Experimental results

Q: What unit cell has been measured for Cu2ZrAl (Fm-3m, Cu2MnAl type)?
A: a = 6.21 Å.

Task: give the experimental result for K4Sn3Se8 (orthorhombic).
Answer: unit cell c = 8.19 Å

Task: give the experimental result for Fe65Al30B5 (Fm-3m, D0_3, 300 K).
Answer: unit cell a = 5.77 Å

Task: give the experimental result for Ce2O3 (hexagonal).
Answer: unit cell a = 3.89 Å, c = 6.06 Å

Task: give the experimental result for Tl (α, 298 K).
Answer: unit cell a = 3.46 Å, c = 5.53 Å

Task: give the experimental result for CoPt (disordered, 298 K).
Answer: unit cell a = 3.75 Å

Q: What unit cell has been measured for SiO2 (P3221, powder, quartz, 299 K)?
A: a = 4.91 Å, c = 5.4 Å.

Q: What unit cell has been measured for CrB (CrB type)?
A: a = 2.97 Å, b = 7.86 Å, c = 2.93 Å.

Q: What unit cell has been measured for BiVO4 (pucherite)?
A: b = 5.05 Å, c = 12 Å.

Task: give the experimental result for Cr2GaN (211 MAX phase).
Answer: unit cell a = 2.88 Å, c = 12.77 Å

Q: What unit cell has been measured for BiCuMg (F-43m, MgAgAs type)?
A: a = 6.26 Å.

Task: give the experimental result for La2CuO4 (K2NiF4 type, orthorhombic Bmab).
Answer: unit cell c = 13.2 Å